Measured properties

YBa2Cu3O7 (ceramic, calorimetric) by measurement -> Debye temperature 410 K
Eu (limiting value at 0 K; ultrasonic or calorimetric, not stated which) by measurement -> Debye temperature 118 K
TiO2 (from low-temperature specific heat, calorimetric) by measurement -> Debye temperature 760 K
In (polycrystal) by measurement -> Debye temperature 111.2 K
Y3Fe5O12 (Ia-3d, garnet, elastic) by measurement -> Debye temperature 562 K
Pb (Fm-3m, fcc, from low-temperature heat capacity, calorimetric) by measurement -> Debye temperature 102 K
Ba8Ni6Ge40 (calorimetric) by measurement -> Debye temperature 253.2 K
ZnO (P63mc, wurtzite) by measurement -> Debye temperature 416 K